By experiment, one obtains for C (powder, graphite, isosteric heat at zero coverage, graphitized carbon black, for Ar) a heat of adsorption of 2.4 kcal/mol. Measurements on C (graphite, graphitized carbon black, initial differential heat, approximate, for acetic acid) yield a heat of adsorption of 8.3 kcal/mol. By experiment, one obtains for Pd ((110) face, 5x2 surface structure, for CO, 298 K) a heat of adsorption of 41 kcal/mol. Measurements on W (dilute layer, chemisorption, for H2) yield a heat of adsorption of 46 kcal/mol. Measurements on MnCl2 (zero surface coverage, for n-heptane, 343 to 368 K) yield a heat of adsorption of 9.1 kcal/mol. By experiment, one obtains for Rh ((111) face, for CO) a heat of adsorption of 30 kcal/mol. By experiment, one obtains for W (film, chemisorption, low coverage, for NH3, 298 K) a heat of adsorption of 66 kcal/mol. By experiment, one obtains for Rh (film, for O2, 298 K) a heat of adsorption of 120 kcal/mol. Measurements on W (film, chemisorption, low coverage, for N2, 298 K) yield a heat of adsorption of 95 kcal/mol. By experiment, one obtains for NiO (outgassed surface, for CO) a heat of adsorption of 26 kcal/mol. By experiment, one obtains for Ni ((110) face, M-H bond energy, relative to free H atoms, derived from H2 desorption energy, for H) a heat of adsorption of 62 kcal/mol. Measurements on Pt (Fm-3m, (111) face, fcc, for CO) yield a heat of adsorption of 32 kcal/mol. By experiment, one obtains for Rh (polycrystal, for H2) a heat of adsorption of 18 kcal/mol. Measurements on Ir ((111) face, binding energy of adsorbate to surface, for O) yield a heat of adsorption of 93 kcal/mol. Measurements on C (powder, graphite, graphitized carbon black, isosteric heat, for trans-1,3-pentadiene) yield a heat of adsorption of 9.1 kcal/mol. Measurements on Al (film, initial heat, low coverage, evaporated film, for O2) yield a heat of adsorption of 211 kcal/mol. Measurements on Fe (film, evaporated film, initial heat at zero coverage, for H2, 298 K) yield a heat of adsorption of 34 kcal/mol. Measurements on Mo ((110) face, β2 state, for H2, 78 K) yield a heat of adsorption of 34 kcal/mol. By experiment, one obtains for Pt ((111) face, for H2) a heat of adsorption of 9.5 kcal/mol. Measurements on Fe (chemisorption, for N2) yield a heat of adsorption of 40 kcal/mol. By experiment, one obtains for Ni ((111) face, per C atom, p(2x2) structure, threefold site, for C) a heat of adsorption of 160 kcal/mol. Measurements on Fe (film, initial value, falls with coverage, for O2, 298 K) yield a heat of adsorption of 136 kcal/mol. Measurements on Au (per O atom relative to free atom, averaged, densest face, for O) yield a heat of adsorption of 79 kcal/mol. By experiment, one obtains for Cu2O (chemisorption, low coverage, surface pre-reduced in hydrogen, for CO, 298 K) a heat of adsorption of 28 kcal/mol.